Experimental results

CuF2 (distorted rutile, 4 short bonds of distorted octahedron, for Cu-F) | experimental | bond length 1.93 Å
U3Si2 (P4/mbm, tetragonal, for U-U) | experimental | bond length 3.32 Å
NiS (α, for Ni-S) | experimental | bond length 2.38 Å
Cr (bcc, for Cr-Cr, 298 K) | experimental | bond length 2.5 Å
YbC2 (I4/mmm, CaC2 type, for Yb-C, 5 K) | experimental | bond length 2.404 Å
SeOF2NbF5 (Pnma, orthorhombic, for Se-F) | experimental | bond length 1.68 Å
NdSr2Mn2O7 (polycrystal, apical Mn-O(1), shared between layers, for Mn-O, 298 K) | experimental | bond length 1.927 Å
YBa2Cu3O7 (orthorhombic, Y-O(2) bond, for Y-O) | experimental | bond length 2.4106 Å
PuSn3 (Pm-3m, AuCu3 type, for Pu-Sn) | experimental | bond length 3.27 Å
RbMnCl3(H2O)2 (α, orthorhombic, mean of 8 distances, for Rb-Cl) | experimental | bond length 3.48 Å
Zn4O(BO2)6 (powder, boralite (sodalite type), framework oxygen, for Zn-O) | experimental | bond length 1.957 Å
Pb3Fe2WO9 (ceramic, local rhombohedral model, 2 of 6 W-O bonds, longest, for W-O, 120 K) | experimental | bond length 2.29 Å
K2O (antifluorite, for K-O) | experimental | bond length 2.792 Å
CaAl2Si2O7(OH)2(H2O) (lawsonite, mean over SiO4 tetrahedron, for Si-O) | experimental | bond length 1.633 Å
(N2S2SeCl)(AlCl4) (P21/c, for Se-S) | experimental | bond length 2.293 Å
Cs11O3 (shortest, within cluster, for Cs-Cs) | experimental | bond length 3.67 Å
K2AlF5 (Pbcn, K2AlF5-2, terminal F(2), for Al-F, 293 K) | experimental | bond length 1.765 Å
Er3Fe5O12 (Ia-3d, garnet, shorter of two R-O distances, for Er-O, 673 K) | experimental | bond length 2.351 Å
IrV (α, for Ir-V) | experimental | bond length 2.61 Å
CaCl2 (Pnnm, for Ca-Cl) | experimental | bond length 2.7083 Å
InP (four-coordinate structure, for In-P) | experimental | bond length 2.54 Å
Co (hexagonal, for Co-Co) | experimental | bond length 2.5 Å
Zr4(OH)8(H2O)16Cl8 (bridging hydroxyl, for Zr-O) | experimental | bond length 2.14 Å
(NH4)2SO4 (Pna21, ferroelectric, N(2)-H(6), low temperature, for N-H) | experimental | bond length 0.99 Å